Co (α (fcc)) | measured | melting point 1770 K
GaSb | measured | melting point 980 K
N (β, triple point) | measured | melting point 63 K
SrAl4O7 (monoclinic, approximate) | measured | melting point 2040 K